Laboratory data

compound & method & quadrupole splitting [mm/s] \\
\hline
GdCo1.4Fe2.6B (2c site, for Fe, 298 K) & experiment & 0.85 \\
FeF3 (Fd-3m, pyrochlore, paramagnetic state, for Fe) & experiment & 0.22 \\
Fe5Si3 (P63/mcm, D8_8 (Mn5Si3 type), 4d site, for Fe, 77 K) & experiment & 0.25 \\
YFeO3 (for Fe, 293 K) & experiment & 0.04 \\
CaLaBa(Cu0.95Fe0.05)3O7 (P4/mmm, polycrystal, tetragonal, species B, Cu(2) quasi-octahedral plane site, aged 12 years, for Fe, 298 K) & experiment & 0.53 \\
Fe2O3 (γ (maghemite), tetrahedral Fe3+, magnetically split spectrum, for Fe, 298 K) & experiment & 0.08 \\
Cu0.9Zn0.1Fe2O4 (powder, tetragonal spinel, A site, magnetic sextet, for Fe, 298 K) & experiment & 0.04 \\
ZnS (F-43m, sphalerite, 1-5% Fe impurity, doublet, for Fe, 77 K) & experiment & 2.4 \\
Sr0.7Nd0.3Fe10.7Co0.3O19 (P63/mmc, powder, magnetoplumbite, 2b site, nominal Fe-deficient composition, for Fe, 298 K) & experiment & 2.18 \\
ZnFe2O4 (Fd-3m, normal spinel, Fe3+ on B sites, for Fe) & experiment & 0.36 \\
FeAl2O4 (Fd-3m, spinel, Fe2+ on A site, for Fe) & experiment & 1.39 \\
GeFe2O4 (Fd-3m, spinel, Fe2+ at B-sites, for Fe, 298 K) & experiment & 2.9 \\
KFeF4 (amorphous, mean of distribution, vapour-deposited, for Fe, 298 K) & experiment & 0.77 \\
Cs2(AuI2)(AuBr4) (powder, Au(III) site, for Au, 16 K) & experiment & 1.31 \\
Zn0.84Mg0.16Fe(SO4)2(OH)(H2O)7 (P21/c, zincobotryogen, Fe3+, outer doublet, 63.7% of area, for Fe) & experiment & 1.629 \\
SnCl2 (for Sn, 77 K) & experiment & 0.6 \\